Experimental results

Fe2O3 (hematite, 298 K) | lab-measured | standard entropy 21.5 cal/(mol K)
TlCl (298 K) | lab-measured | standard entropy 25.8 cal/(mol K)
Mg2TiO4 (298.16 K) | lab-measured | standard entropy 24.76 cal/(mol K)
MoC (298 K) | lab-measured | standard entropy 8.2 cal/(mol K)
Sr2SiO4 (298 K) | lab-measured | standard entropy 35.8 cal/(mol K)
FeSi2.33 (α, 298 K) | lab-measured | standard entropy 16.6 cal/(mol K)
Pb2SiO4 (crystalline, 298 K) | lab-measured | standard entropy 44.6 cal/(mol K)
Ca3V2O8 (298 K) | lab-measured | standard entropy 65.7 cal/(mol K)
EuCl3 (298.15 K) | lab-measured | standard entropy 34.43 cal/(mol K)
NiSe2 (298 K) | lab-measured | standard entropy 24.74 cal/(mol K)
Fe0.947O (wüstite, in equilibrium with iron, 298 K) | lab-measured | standard entropy 14.05 cal/(mol K)
P4S3 (A, 298 K) | lab-measured | standard entropy 48.6 cal/(mol K)
Na5P3O10 (form I, quenched, 298 K) | lab-measured | standard entropy 91.25 cal/(mol K)
UO2.667 (α, 298 K) | lab-measured | standard entropy 22.51 cal/(mol K)
Be(OH)2 (derived from decomposition to BeO and H2O, uncertainty 1) | lab-measured | standard entropy 11.2 cal/(mol K)
Co(IO3)2(H2O)2 (298 K) | lab-measured | standard entropy 64 cal/(mol K)
Mg3Al2(SiO4)3 (Ia-3d, garnet, 298 K) | lab-measured | standard entropy 63.6 cal/(mol K)
NH4ClO4 (solid, 298 K) | lab-measured | standard entropy 44.5 cal/(mol K)
K2HPO4 (298 K) | lab-measured | standard entropy 42 cal/(mol K)
Ag (third-law, heat capacities fitted to a universal curve, 298 K) | lab-measured | standard entropy 10.2 cal/(mol K)
NiS (298 K) | lab-measured | standard entropy 12.7 cal/(mol K)
PbS (Fm-3m, galena, 298.15 K) | lab-measured | standard entropy 21.84 cal/(mol K)
VOCl2 (298 K) | lab-measured | standard entropy 28.5 cal/(mol K)
Ce3S4 (298 K) | lab-measured | standard entropy 61 cal/(mol K)
Bi (298 K) | lab-measured | standard entropy 13.58 cal/(mol K)
Fe3C (Pnma, cementite, 298 K) | lab-measured | standard entropy 25.7 cal/(mol K)
La2S3 (298 K) | lab-measured | standard entropy 39.43 cal/(mol K)
CrCl2 (298.1 K) | lab-measured | standard entropy 27.7 cal/(mol K)
CsClO4 (298 K) | lab-measured | standard entropy 41.89 cal/(mol K)
Mn(IO3)2 (298 K) | lab-measured | standard entropy 61 cal/(mol K)
MgSiO3 (clino-enstatite, 298 K) | lab-measured | standard entropy 16.22 cal/(mol K)
Na2O2 (298 K) | lab-measured | standard entropy 22.7 cal/(mol K)